| Material | Bandgap (eV) |
|---|---|
| BaGe2 | 1.0 |
| Cu2BaGeSe4 | 1.88 |